Reported measurements

Q: What monoclinic angle β has been measured for Na2Mg3Al2(OH)2(Si4O11)2 (glaucophane, acute axial angle, supplement of obtuse beta)?
A: 77 °.

Q: What monoclinic angle β has been measured for MnSO4(H2O)4 (monoclinic)?
A: 91 °.

Q: What monoclinic angle β has been measured for La2Se3O9 (powder)?
A: 91 °.

Q: What monoclinic angle β has been measured for CuYb3.33Pb1.5Se7 (monoclinic)?
A: 104 °.

Q: What monoclinic angle β has been measured for CeTi2O6?
A: 119 °.

Task: give the experimental result for CaK2P2O7.
Answer: monoclinic angle β 104 °

Q: What monoclinic angle β has been measured for WO2 (powder, after spark plasma sintering)?
A: 121 °.

Task: give the experimental result for Ba2AsSe4(OH)(H2O)2.
Answer: monoclinic angle β 105 °

Q: What monoclinic angle β has been measured for LiAlSi2O6 (spodumene)?
A: 110 °.

Task: give the experimental result for Pr3Br(SiS4)2.
Answer: monoclinic angle β 98 °

Q: What monoclinic angle β has been measured for CuClSe2 (monoclinic)?
A: 90 °.

Q: What monoclinic angle β has been measured for La2Ni2O5?
A: 94 °.

Task: give the experimental result for CdY4S7 (monoclinic).
Answer: monoclinic angle β 106 °

Q: What monoclinic angle β has been measured for Mn7Si3O12(OH)2 (leucophoenicite)?
A: 104 °.

Q: What monoclinic angle β has been measured for NH4CuCl3?
A: 96 °.

Q: What monoclinic angle β has been measured for Zn5(CO3)2(OH)6 (hydrozincite)?
A: 96 °.

Task: give the experimental result for K5W4O8(H2BO4)(HPO4)2(PO4)2(H2O)0.5 (monoclinic).
Answer: monoclinic angle β 100 °

Q: What monoclinic angle β has been measured for Na2Mg(B6O8(OH)4)2(H2O)4 (aristarainite)?
A: 98 °.

Q: What monoclinic angle β has been measured for Mn2(VO)(PO4)2(H2O)?
A: 101 °.

Task: give the experimental result for Na3TaO4 (monoclinic).
Answer: monoclinic angle β 122 °

Task: give the experimental result for Ca2Al4Si12O32(H2O)8 (yugawaralite).
Answer: monoclinic angle β 110 °

Task: give the experimental result for Ru(NH3)6Cl3.
Answer: monoclinic angle β 122 °

Task: give the experimental result for Ba3Sn2P4.
Answer: monoclinic angle β 113 °

Q: What monoclinic angle β has been measured for RbAlSi3O8 (feldspar, disordered T-site cations)?
A: 116 °.